Laboratory data

Experiment gives Ca0.034Ba0.966TiO3 (specimen density 5.8 g/cm3, 375.7 K) a thermal conductivity of 0.035 W/(cm K). Experiment gives Ag (70 K) a thermal conductivity of 4.97 W/(cm K). Experiments find that Mg2SiO4 (ceramic, forsterite, 4.4% porosity, fired with clay and BaCO3 additions, 437.2 K) has a thermal conductivity of 0.0636 W/(cm K). Experiment gives SiC (4H) a thermal conductivity of 3.3 W/(cm K). Experiments find that Ca0.099Ba0.901TiO3 (specimen density 5.6 g/cm3, 362.7 K) has a thermal conductivity of 0.0325 W/(cm K). Experiments find that AlN (P63mc, wurtzite) has a thermal conductivity of 3 W/(cm K). Experiment gives Ga0.33In0.67Sb (polycrystal, n- or p-type, Te or Zn doped, 700 K) a thermal conductivity of 0.037 W/(cm K). Experiment gives Al2O3 (sapphire, Ti-doped laser crystal) a thermal conductivity of 0.35 W/(cm K). Experiments find that MgO (1973 K) has a thermal conductivity of 0.09 W/(cm K). Experiment gives C (diamond, type I, 200 K) a thermal conductivity of 14.1 W/(cm K). Experiment gives V (20 K) a thermal conductivity of 0.0619 W/(cm K). Experiment gives VSi2 (polycrystal, 1873 K) a thermal conductivity of 0.251 W/(cm K). Experiments find that Al2O3 (ceramic, alumina substrate, 300 K) has a thermal conductivity of 0.35 W/(cm K). Experiment gives C (Fd-3m, diamond, type IIb, 200 K) a thermal conductivity of 22.6 W/(cm K). Experiment gives Si (high-purity, 600 K) a thermal conductivity of 0.619 W/(cm K). Experiment gives W (273 K) a thermal conductivity of 1.61 W/(cm K). Experiment gives Bi (in the basal plane, 298.2 K) a thermal conductivity of 0.0919 W/(cm K). Experiment gives Ta (2000 K) a thermal conductivity of 0.69 W/(cm K). Experiments find that W (99.99+% pure, 600 K) has a thermal conductivity of 1.39 W/(cm K). Experiment gives InP (F-43m, zincblende, n-type, 7e15 to 2e17 cm-3, macrocrystalline, 300 K) a thermal conductivity of 0.67 W/(cm K). Experiments find that VSi2 (polycrystal, 343 K) has a thermal conductivity of 0.502 W/(cm K). Experiments find that Si (semi-insulating) has a thermal conductivity of 1.5 W/(cm K). Experiments find that Ge (p-type, 140 K) has a thermal conductivity of 1.4 W/(cm K). Experiments find that Sc (P63/mmc, hcp, 300 K) has a thermal conductivity of 0.16 W/(cm K). Experiment gives GaAs (F-43m, zincblende, 300 K) a thermal conductivity of 0.44 W/(cm K). Experiments find that MgSnO3 (bulk density 5.18 g/cm3, water absorption 0.26%, 412.9 K) has a thermal conductivity of 0.0644 W/(cm K). Experiment gives NbC0.759 (ceramic, pressed and sintered, 298.2 K) a thermal conductivity of 0.097 W/(cm K). Experiment gives KH2AsO4 (tetragonal, along a, 106.2 K) a thermal conductivity of 0.0136 W/(cm K). Experiment gives YB66 (Fm-3c, corrected for thermal radiation losses, 300 K) a thermal conductivity of 0.02 W/(cm K). Experiment gives Pd (373.2 K) a thermal conductivity of 0.73 W/(cm K). Experiments find that W (purity at least 99.9%, 5 K) has a thermal conductivity of 67.1 W/(cm K). Experiments find that ZrC (from measured diffusivity and specific heat, 1773 K) has a thermal conductivity of 0.423 W/(cm K).